{"formula": "CrB (Cmcm, orthorhombic, CrB type, for B-B)", "source": "measured", "bond length [Å]": 1.72}